Rb2Ag2GeSe4 has a band gap of about 1.83 eV.

The band gap of PbMo6Se8 is 0 eV, as it is metallic.

The valence and conduction bands of CdGa2S2Se2 are separated by 2.67 eV.

It takes 0.17 eV to lift an electron across the band gap of Cu2HgSnSe4.